YTaO4 (M (monoclinic)) by measurement -> monoclinic angle β 95.31 °
MnHAsO4(H2O) (krautite) by measurement -> monoclinic angle β 96.6 °
RbAlSi3O8 (Rb-feldspar) by measurement -> monoclinic angle β 116.24 °
BaHg(PO3)4 by measurement -> monoclinic angle β 90.62 °
AlCl3 (monoclinic, D0_15 type) by measurement -> monoclinic angle β 71.4 °
RbTmP2O7 (NaFeP2O7 (I) type) by measurement -> monoclinic angle β 105.54 °
PbZr0.52Ti0.48O3 (monoclinic, 20 K) by measurement -> monoclinic angle β 90.5 °
SiO2 (coesite, B-doped, about 75 ppmw B, 298 K) by measurement -> monoclinic angle β 120.31 °
Na6Ge2S7 by measurement -> monoclinic angle β 109.49 °
Cu0.26V2O5 (β') by measurement -> monoclinic angle β 107.25 °
Cs3BAs2 (monoclinic) by measurement -> monoclinic angle β 110.62 °
Sn2B3O6(OH) by measurement -> monoclinic angle β 95.31 °
Cd4GeSe6 (monoclinic) by measurement -> monoclinic angle β 109.6 °
Te(OH)6(Cs3P3O9)(H2O) by measurement -> monoclinic angle β 90.42 °
PdP2 (monoclinic, I2/a cell setting) by measurement -> monoclinic angle β 111.8 °
Ba2AsSe4(OH)(H2O)2 by measurement -> monoclinic angle β 104.51 °
CaNa2P2O7(H2O)4 (β) by measurement -> monoclinic angle β 104.4 °
Na3Mn5Si8O24 (ungarettiite) by measurement -> monoclinic angle β 104.6 °
FeSbTe (arsenopyrite type, 298 K) by measurement -> monoclinic angle β 113.8 °
SmK(PO3)4 (type III) by measurement -> monoclinic angle β 92 °
Ca3SiO5 (M3, alite, monoclinic subcell) by measurement -> monoclinic angle β 116.31 °
RbAu(CN)2 by measurement -> monoclinic angle β 108 °
HBr(H2O)2 (83 K) by measurement -> monoclinic angle β 101.21 °
La4B2N5 (monoclinic) by measurement -> monoclinic angle β 129.73 °